Experiment gives BeF2 (cristobalite) a cohesive energy of 4.9 eV per atom. Experiments find that MnO2 has a cohesive energy of 4.5 eV per atom. Experiments find that NaBr (Fm-3m, NaCl type) has a cohesive energy of 3 eV per atom. Experiments find that Ti (heat of sublimation at 298 K, 298 K) has a cohesive energy of 4.9 eV per atom. Experiment gives PbO (yellow, 0 K) a cohesive energy of 3.4 eV per atom. Experiments find that AlCl3 has a cohesive energy of 3.6 eV per atom. Experiments find that Gd (P63/mmc, hcp) has a cohesive energy of 4.1 eV per atom. Experiment gives In (sublimation energy) a cohesive energy of 2.5 eV per atom. Experiment gives Au (heat of sublimation, read off a published curve) a cohesive energy of 3.7 eV per atom. Experiments find that Nb (bcc) has a cohesive energy of 7.4 eV per atom. Experiment gives Ar (solid, heat of sublimation) a cohesive energy of 0.08 eV per atom. Experiment gives ZrS2 a cohesive energy of 6 eV per atom. Experiments find that Na (sublimation energy at 298 K, 298 K) has a cohesive energy of 1.1 eV per atom. Experiment gives Al2O3 (rhombohedral, atomization enthalpy at 298 K, 298 K) a cohesive energy of 6.4 eV per atom. Experiment gives GaCl3 a cohesive energy of 3 eV per atom. Experiment gives SiO2 (from heats of formation and atomization) a cohesive energy of 6.2 eV per atom. Experiments find that Cu (Fm-3m, fcc) has a cohesive energy of 3.5 eV per atom. Experiments find that PbCl2 has a cohesive energy of 2.7 eV per atom. Experiment gives Pt (sublimation energy) a cohesive energy of 5.9 eV per atom. Experiments find that Pr has a cohesive energy of 3.9 eV per atom. Experiment gives SiC (bulk 3D crystal) a cohesive energy of 6.3 eV per atom. Experiments find that NaCl (enthalpy of atomisation) has a cohesive energy of 3.3 eV per atom. Experiment gives Na (bulk heat of sublimation) a cohesive energy of 1.1 eV per atom. Experiment gives Tc (0 K) a cohesive energy of 6.8 eV per atom. Experiment gives Bi (heat of sublimation) a cohesive energy of 2.2 eV per atom. Experiment gives InSb a cohesive energy of 2.8 eV per atom. Experiments find that W (sublimation enthalpy to monatomic gas, 298 K) has a cohesive energy of 8.7 eV per atom. Experiments find that La2O3 (0 K) has a cohesive energy of 7 eV per atom. Experiment gives Zn (sublimation energy at 0 K, 0 K) a cohesive energy of 1.4 eV per atom. Experiments find that K (sublimation energy) has a cohesive energy of 0.93 eV per atom. Experiment gives Bi (sublimation energy) a cohesive energy of 2.1 eV per atom. Experiments find that GaAs has a cohesive energy of 3.2 eV per atom.